Values from experiment

When VC0.88 is measured, the formation enthalpy is -24.1 kcal/mol.